Laboratory data

- Na3CrSi6O15(H2O)4 (AV-15, for Cr): effective paramagnetic moment (lab-measured) 3.7 μB
- Bi1.6Fe0.095Ti2O7 (Fd-3m, pyrochlore, oxygen-deficient, O7-δ; moment at the stated temperature, for Fe, 77 K): effective paramagnetic moment (lab-measured) 5.5 μB